Reported measurements

By experiment, one obtains for CaSi (Cmcm, CrB type, for Si-Si) a bond length of 2.47 Å.
Measurements on SiO2 (P42/mnm, stishovite (rutile type), for Si-O) yield a bond length of 1.757 Å.